Task: give the experimental result for ZnS (polycrystal, standard CVD).
Answer: Young's modulus 74 GPa

Task: give the experimental result for Al2O3 (ceramic, Al23 HF grade).
Answer: Young's modulus 380 GPa

Task: give the experimental result for Na0.35Bi0.35Sr0.3TiO3 (ceramic, cubic perovskite, over 95% dense, 298 K).
Answer: Young's modulus 148.41 GPa

Task: give the experimental result for Mg2Pb.
Answer: Young's modulus 68.2 GPa

Task: give the experimental result for Al2O3 (polycrystal, alumina).
Answer: Young's modulus 400 GPa

Task: give the experimental result for CaF2 (polycrystal, hot-pressed).
Answer: Young's modulus 98.6 GPa

Task: give the experimental result for SiC (ceramic, 6H, 15R and 3C mixture, hot-pressed, mixed polytypes).
Answer: Young's modulus 452 GPa

Task: give the experimental result for Cu (typical textbook value).
Answer: Young's modulus 120 GPa

Q: What Young's modulus has been measured for Al?
A: 68 GPa.

Q: What Young's modulus has been measured for Ba8Zn7Ge39 (sample density 5.79 g/cm3, 298 K)?
A: 101 GPa.

Q: What Young's modulus has been measured for SrF2 (Hill average of single-crystal elastic constants, 260 K)?
A: 89.8 GPa.

Q: What Young's modulus has been measured for SiO2 (amorphous, quartz glass, glass fibre, purity at least 99.9%)?
A: 78 GPa.